Laboratory data

In the laboratory, P (Cmce, black phosphorus, orthorhombic, for P-P) shows a bond length of 2.224 Å.
According to lab measurements, Y0.8Pr0.2Ba2Cu3O7 (orthorhombic, Y-O(2) bond, shared Y/Pr site, for Y-O) has a bond length of 2.4202 Å.
In the laboratory, SrPt(CN)4(H2O)3 (intra-chain Pt-Pt stacking distance, for Pt-Pt) shows a bond length of 3.09 Å.
In the laboratory, SrGa2Si2O8 (C2/c, feldspar (celsian-like), mean, for Si-O) shows a bond length of 1.614 Å.
In the laboratory, P (black phosphorus, longer of two bond lengths within layer, for P-P) shows a bond length of 2.24 Å.
In the laboratory, C (graphite β, rhombohedral, for C-C) shows a bond length of 1.421 Å.
In the laboratory, In2Se3 (α (hR5), low temperature, tetrahedral In site, for In-Se) shows a bond length of 2.69 Å.
According to lab measurements, CuF2 (monoclinic distorted rutile type, four short bonds of distorted octahedron, for Cu-F) has a bond length of 1.93 Å.
In the laboratory, K2HfF6 (for Hf-F) shows a bond length of 1.991 Å.
According to lab measurements, As (rhombohedral, arsenic type, for As-As) has a bond length of 2.51 Å.
In the laboratory, P2O5 (amorphous, terminal bond, for P-O) shows a bond length of 1.432 Å.
In the laboratory, K2CrOH(CrO4)2 (P21/m, shortest distance at octahedral Cr(III) site, Cr(1)-O(3), for Cr-O) shows a bond length of 1.974 Å.
In the laboratory, Ag2O (cubic, for Ag-O) shows a bond length of 2.05 Å.
In the laboratory, CdO (for Cd-O) shows a bond length of 2.35 Å.
According to lab measurements, Na2AlH3(P2O7)2 (shortest Na-O distance, for Na-O) has a bond length of 2.397 Å.
According to lab measurements, PbTiO3 (tetragonal ferroelectric perovskite, shortest of three Pb-O distances, for Pb-O) has a bond length of 2.53 Å.